Reported measurements

| formula | Young's modulus [GPa], measured |
|---|---|
| Si ((111) face, face is wafer orientation) | 188 |
| C (Fd-3m, polycrystal, diamond, CVD, mechanical grade, average, 298 K) | 1170 |
| Ru (P63/mmc, hcp, approximate, 298 K) | 454 |
| BeO (ceramic, density 2.92 g/cm3) | 324 |
| Si (along [110]) | 167 |
| SiC (α (hexagonal)) | 440 |
| W (bcc, 773 K) | 380 |
| Er | 73 |
| Mn | 198 |
| Be (fiber, along fiber axis) | 300 |
| Y3Al5O12 (YAG) | 308 |
| Ni (polycrystal, commercially pure Nickel 200, 201, 294 K) | 207 |